Experimental results

composition	density (lab-measured) [g/cm³]
K2Cu(SO4)Cl2 (Pnma, chlorothionite, synthetic)	2.67
Sn (cubic, 293 K)	5.75
C0.5H0.5 (amorphous, film, polymerlike a-C:H, soft polymerlike a-C:H, 50 at.% H)	1.3
MgAl2O4 (spinel, red gem spinel, Cr-bearing)	3.6
BaTiSi3O9 (P-6c2, benitoite, calculated from X-ray cell)	3.688
Nd (298 K)	6.9
Hg4N2SO4 (gianellaite)	7.19
Mg1.32Fe0.68SiO4 (Pnma, olivine)	3.6
Fe2O3 (hematite, theoretical, from X-ray diffraction, 298 K)	5.274
NiFe2O4 (Fd-3m, spinel)	5.268
Al (polycrystal, 99.0% purity, annealed, 298 K)	2.71
CuAl6(PO4)4(OH)8(H2O)4 (turquoise, triclinic, calculated from X-ray cell)	2.9
KCd(NCO)3 (Pnma)	2.65
VI2	5.26
(Fe0.9Mg0.1)2SiO4 (Fd-3m, γ (spinel), 296 K)	4.718
CuHgSBr (orthorhombic, calculated from X-ray cell, 298 K)	6.6
Yb5ErCl13	5.287
BaFe12O19 (M-type hexaferrite, theoretical density)	5.28
Pt	21.6
Cr3S4 (brezinaite)	4.11
Fe2Si2O6 (ferrosilite)	3.99
CaSiO3 (P-1, wollastonite, triclinic, specific gravity)	2.8
SiO2 (quartz, approximate)	2.6
InSb (solid at its melting point)	5.76
ThAl	8.111
Ca5(PO4)3F (P63/m, fluorapatite)	3.18
Al2SiO4F2 (topaz, colourless gem)	3.56
Cs2NaGdCl6	3.52
W (bc cubic, 293 K)	19.3
Pt0.899Ir0.101 (polycrystal, annealed, Pt-10 wt% Ir)	21.53
Ti (293 K)	4.53
PbMoO4 (wulfenite, tetragonal, given as specific gravity)	6.78